Ni (film, epitaxial on MgO(100), large internal stress) | experimental | magnetic anisotropy constant -0.0124 MJ/m³
La0.06Lu0.39Y1.52Pb0.01Ca1.02Ge1.02Fe3.97Pt0.01O12 (film, garnet, uniaxial Ku, mainly stress-induced, as-grown epitaxial film on Gd3Ga5O12, 298 K) | experimental | magnetic anisotropy constant 0.0005942 MJ/m³
CrO2 (powder, tetragonal, uniaxial Ku) | experimental | magnetic anisotropy constant 0.025 MJ/m³
Co0.8Fe2.2O4 (cubic, 298 K) | experimental | magnetic anisotropy constant 0.29 MJ/m³
BaNi2Fe16O27 (W-type hexaferrite, 300 K) | experimental | magnetic anisotropy constant 0.21 MJ/m³
MnFe2O4 (spinel, 300 K) | experimental | magnetic anisotropy constant -0.0028 MJ/m³
Fe (K1, 77 K) | experimental | magnetic anisotropy constant 0.052 MJ/m³
Mn0.57Ni0.20Fe2.23O4 (298 K) | experimental | magnetic anisotropy constant -0.0028 MJ/m³
Ho3Fe5O12 (Ia-3d, garnet, K1, 78 K) | experimental | magnetic anisotropy constant -0.08 MJ/m³
Ni0.7Co0.002Fe2.2O4 (cubic ferrite, 293 K) | experimental | magnetic anisotropy constant -0.0018 MJ/m³
YFeO3 (orthoferrite, perpendicular (uniaxial) anisotropy favouring net magnetization along c, along c, 298 K) | experimental | magnetic anisotropy constant 0.015 MJ/m³
Y3Fe5O12 (K1, 298 K) | experimental | magnetic anisotropy constant -0.0006 MJ/m³